compound, source, magnetic order
"Mn0.985CoGe1.015 (Pnma, polycrystal, TiNiSi type)", experimental, ferromagnetic
EuTi0.95Nb0.05O3 (film), experimental, ferromagnetic
"FeRh (Pm-3m, CsCl type, ground state; ferromagnetic above 320-340 K)", experimental, antiferromagnetic
"NiS (P63/mmc, NiAs type, low-temperature phase)", experimental, antiferromagnetic
MnS (fcc magnetic-ion lattice), experimental, antiferromagnetic
"NiZrF6(H2O)6 (NiSnCl6(H2O)6 type, trigonal)", experimental, ferromagnetic
Np2C3, experimental, ferromagnetic
"CrI3 (bilayer, antiferromagnetic between layers)", experimental, antiferromagnetic
"BiFeO3 (R3c, G-type with long-period spin cycloid, bulk)", experimental, antiferromagnetic
"Fe2O3 (maghemite (gamma, inverse spinel))", experimental, ferrimagnetic
LaSr2Mn2O7 (bulk), experimental, antiferromagnetic
TbCo2B2C, experimental, ferromagnetic